Measured properties

compound	thermal conductivity (measured) [W/(cm K)]
UO2.045 (ceramic, 96% dense, not corrected for porosity, 382 K)	0.038
Er (polycrystal, provisional value, 373.2 K)	0.14